Measured properties

composition	unit cell (measured)
Ta2C (β, hexagonal)	a = 3.106 Å
GeAs2 (orthorhombic GeAs2 type)	b = 10.16 Å
Tl3Rh(NO2)6 (J2_1 or related)	a = 10.91 Å
Al4Si4O10(OH)8(H2O)4 (halloysite)	a = 5.15 Å, b = 8.9 Å